NaCl (from lattice constant, for Na-Cl) was studied experimentally, and its bond length equals 2.82 Å.
As measured, FeP4 (P21/c, monoclinic, average of the six M-P bonds, for Fe-P) is found to have a bond length of 2.259 Å.
Al8FeMg3Si6 (hP18, for Si-Si) was studied experimentally, and its bond length equals 2.87 Å.
As measured, Gd10Cl17C4 (for C-C) is found to have a bond length of 1.45 Å.
RhBi2 (P21/c, α, arsenopyrite type, short metal-metal bond, for Rh-Rh, 298 K) was studied experimentally, and its bond length equals 3.23 Å.
As measured, BaFe12O19 (P63/mmc, magnetoplumbite (M type), octahedral Fe (12k site) to O_R3, for Fe-O) is found to have a bond length of 1.928 Å.
As measured, Rb (Im-3m, bcc, for Rb-Rb) is found to have a bond length of 4.86 Å.
As measured, InAs (zinc blende, for In-As) is found to have a bond length of 2.62 Å.
Mg2Si2O6 (Pbca, orthoenstatite, mean of 6, M1 site, for Mg-O) was studied experimentally, and its bond length equals 2.078 Å.
Mg2SiO4 (forsterite (olivine), mean of six, M1 site, for Mg-O) was studied experimentally, and its bond length equals 2.094 Å.
Os (hcp, for Os-Os) was studied experimentally, and its bond length equals 2.7 Å.
As measured, SrCl2 (Fm-3m, for Sr-Cl) is found to have a bond length of 3.019 Å.
As measured, Mg2Ge (antifluorite, for Mg-Ge) is found to have a bond length of 2.762 Å.
As measured, SiO2 (amorphous, glass, mean Si-O distance, for Si-O) is found to have a bond length of 1.6 Å.
As measured, Ca3FeRhO6 (R-3c, powder, for Rh-O, 298 K) is found to have a bond length of 2.05 Å.
As measured, YBa2Cu3O6 (P4/mmm, tetragonal, Cu(1)-O(1) bond, for Cu-O) is found to have a bond length of 1.786 Å.